compound & method & longitudinal speed of sound [km/s] \\
\hline
Sr(NO3)2 (Hill average of single-crystal elastic constants, 293 K) & experiment & 4.047 \\
BeO (P63mc, polycrystal, bromellite, 298 K) & experiment & 12.05 \\
TiBe12 & experiment & 11.4 \\
Mg (bulk (plate) velocity) & experiment & 5.77 \\
NaClO3 (cubic, along [100], 298 K) & experiment & 4.47 \\
MgMnGeO4 (Pnma, polycrystal, olivine structure, bulk density 4.35 g/cm3) & experiment & 6.65 \\
KH2PO4 (-42m, along [100]) & experiment & 5.5 \\
NaBr (along [110], 293 K) & experiment & 3.26 \\
Y3Fe5O12 (Ia-3d, garnet, 293 K) & experiment & 7.29 \\
Mg2GeO4 (Pnma, polycrystal, olivine structure, bulk density 4.038 g/cm3) & experiment & 7.31 \\
LiNbO3 (along 36° rotated Y) & experiment & 7.08 \\
Al2SiO5 (sillimanite) & experiment & 9.6 \\
Au & experiment & 3.25 \\
B (ceramic) & experiment & 14.2 \\
CaSiO3 (wollastonite) & experiment & 7.48 \\
CaSO4 (anhydrite) & experiment & 6.15 \\